Band gap
- RbBiGeS4: 2.23 eV
- Rb2Hg6S7: 1.55 eV